| Compound | Eg (eV) |
|---|---|
| Cu2EuGeS4 | 2.32 |
| GeS | 1.65 |
| PbGa4S7 | 3.08 |
| Cu3TbS3 | 1.62 |